Experimental results

[measured] PrOs4As12 (skutterudite, Curie-Weiss fit over 50-300 K): Curie-Weiss temperature = -25.8 K
[measured] CsMnCrF6 (Fd-3m, RbNiCrF6 type): Curie-Weiss temperature = -66.5 K
[measured] CuSO4(H2O)5 (along parallel to tetragonal axis of Cu octahedron): Curie-Weiss temperature = -4.5 K
[measured] Y0.93Ca0.07MnO3 (Pnma, powder, orthorhombic perovskite, second linear region, fit 46-210 K): Curie-Weiss temperature = -68 K